Reported measurements

Experiment gives K2Pt(NO2)3Cl3 (isomer with all NO2 trans to Cl, least principal value) a refractive index of 1.7. Experiment gives Ba4.78Na1.22Nb9.22Ti0.78O30 (in the basal plane, 298 K) a refractive index of 2.3. Experiment gives CdCl2(H2O)2.5 (monoclinic, single value listed for biaxial crystal) a refractive index of 1.7. Experiment gives FeSiO3 (at 589 nm, orthoferrosilite (orthorhombic), least principal value) a refractive index of 1.8. Experiment gives Cu3(CO3)2(OH)2 (P21/c, at 589 nm, azurite, greatest principal value) a refractive index of 1.8. Experiment gives K2PdCl4 (at 589 nm, tetragonal, along c) a refractive index of 1.5. Experiment gives Ca1.99Fe1.075Al1.99Si2.945O12(OH) (at 589 nm, epidote, natural, middle principal value) a refractive index of 1.8. Experiment gives CdS (at 550 nm, hexagonal, in the basal plane) a refractive index of 2.6.